Laboratory data

Cu (Fm-3m, fcc, for Cu) by measurement -> diffusion prefactor D0 0.2 cm²/s